Laboratory data

Experiments find that K2Ni(SO4)2(H2O)6 (at 589 nm, least principal value) has a refractive index of 1.4836. Experiments find that SiO2 (amorphous, at 361 nm, fused quartz) has a refractive index of 1.475. Experiments find that Ca5(PO4)3F (P63/m, at 589 nm, fluorapatite, mean index, natural near-fluorapatite, 298 K) has a refractive index of 1.638. Experiments find that PbFCl (P4/nmm, at 656.3 nm, matlockite, along c) has a refractive index of 1.994. Experiments find that Pu (at 546.1 nm, δ) has a refractive index of 2.07. Experiment gives PbSe (wavelengths above 3 um, 298 K) a refractive index of 4.59. Experiment gives KF(H2O)2 (Pmc21, at 589 nm, orthorhombic, greatest principal value) a refractive index of 1.363. Experiment gives Ba2NaNb5O15 (at 1060 nm, greatest principal value) a refractive index of 2.263. Experiments find that HIO3 (at 633 nm, α, along a) has a refractive index of 1.986. Experiment gives SiO2 (at 589 nm, stishovite, in the basal plane) a refractive index of 1.799. Experiments find that Mg5Al12(PO4)8(OH)22(H2O)32 (at 589 nm, aldermanite, average index) has a refractive index of 1.5. Experiments find that LiB3O5 (at 253.7 nm, greatest principal value) has a refractive index of 1.6792. Experiments find that Na2Ca(CO3)2 (at 589 nm, nyerereite, natural, K-bearing, greatest principal value) has a refractive index of 1.5345. Experiment gives Mn2P2O7 (at 589 nm, least principal value) a refractive index of 1.695. Experiments find that AlSb (at photon energy near the band gap, 300 K) has a refractive index of 3.8. Experiment gives BaF2 (at 2500 nm) a refractive index of 1.5. Experiments find that MgSiO3 (at 589 nm, clinoenstatite (monoclinic), synthetic, least principal value) has a refractive index of 1.647. Experiments find that CsBr (at 589 nm, 297 K) has a refractive index of 1.6971. Experiment gives Na0.25Ca0.75Al1.75Si2.25O8 (at 589 nm, bytownite, greatest principal value) a refractive index of 1.573. Experiment gives AlP (near the band-gap wavelength) a refractive index of 3.03. Experiment gives (NH4)2Ni(SO4)2(H2O)6 (yellow light, middle principal value) a refractive index of 1.498. Experiments find that Cr (at 512 nm, 298 K) has a refractive index of 2.75. Experiments find that KMg3F2Si3AlO10 (at 589 nm, fluorine phlogopite, middle principal value) has a refractive index of 1.545. Experiment gives TeO2 a refractive index of 2.35.